Values from experiment

compound	bond length (measured) [Å]
Si0.5C0.5 (amorphous, film, PECVD film from SiH4/CH4/H2, Gaussian fit of first RDF peak, for C-C)	1.4
Mn2O3 (Pbca, orthorhombically distorted bixbyite, average around Mn(5) site, for Mn-O)	2
Mg3TeO6 (R-3, Te(2) site, for Te-O)	1.9
CaMg(CO3)2 (R-3, dolomite, for C-O)	1.3
WC (hexagonal, for W-C)	2.2
CaSnSiO5 (malayaite, mean over SiO4 tetrahedron, for Si-O)	1.6
MgO (Fm-3m, rock-salt, for Mg-O)	2.1
Li2NbF6 (P-31m, powder, Li2ZrF6 type, for Nb-F)	2
SrPt4Ge12 (Im-3, filled skutterudite, for Sr-Ge)	3.3
NiSb2 (two of the six metal-anion bonds, for Ni-Sb, 298 K)	2.6
NbC (Fm-3m, NaCl type, bulk reference value, for Nb-C)	2.2
HgNH2Br (cubic, for Hg-Br)	3.1
H2SeO4 (mean, Se-OH bond, O is hydrogen donor, for Se-O)	1.7
BN (P63mc, wurtzite, average over the four bonds, for B-N)	1.6
Mg2P2O7 (α, average, bridging O, for P-O)	1.6
Co (P63/mmc, α (hcp), for Co-Co)	2.5